[measured] Al2O3 (corundum): mean surface energy = 1.6 J/m²
[measured] Pt (solid, extrapolated to melting point, 2042 K): mean surface energy = 2.3 J/m²
[measured] Pt (generally measured at elevated temperature): mean surface energy = 2.1 J/m²
[measured] W (generally measured at elevated temperature): mean surface energy = 2.9 J/m²
[measured] Cu (solid-vapor, at the melting point): mean surface energy = 1.7 J/m²
[measured] Cu (high temperature, near melting point): mean surface energy = 1.6 J/m²
[measured] MgO (298 K): mean surface energy = 1 J/m²
[measured] Pb (solid-vapor interface): mean surface energy = 0.5 J/m²
[measured] Ni (surface tension of solid near melting point, 1675 K): mean surface energy = 1.8 J/m²
[measured] Ni (1673 K): mean surface energy = 1.9 J/m²
[measured] Pd (Fm-3m, fcc): mean surface energy = 2.1 J/m²
[measured] SiO2 (amorphous, hydroxylated silanol (Si-O-H) surface): mean surface energy = 0.13 J/m²
[measured] Fe (δ, solid-vapor, at the melting point): mean surface energy = 2.1 J/m²
[measured] CaO (powder, internal surface energy, not surface free energy, 298 K): mean surface energy = 1.3 J/m²
[measured] Fe (Im-3m, δ, 1750 K): mean surface energy = 1.9 J/m²
[measured] Cu (surface free energy, 1273 K): mean surface energy = 1.6 J/m²
[measured] Pt (1584 K): mean surface energy = 2.3 J/m²
[measured] Sn (solid, extrapolated to melting point, 505 K): mean surface energy = 0.68 J/m²
[measured] W (at the melting point): mean surface energy = 2.6 J/m²
[measured] Al2O3 (α, approximate value, 2123 K): mean surface energy = 0.9 J/m²
[measured] Al2O3 (approximate temperature, 2000 K): mean surface energy = 0.9 J/m²
[measured] W (solid-vapor, at the melting point): mean surface energy = 2.6 J/m²
[measured] Co (solid-vapour, near melting point): mean surface energy = 1.9 J/m²
[measured] Be (973 K): mean surface energy = 1 J/m²
[measured] Au (solid-vapour, near melting point): mean surface energy = 1.4 J/m²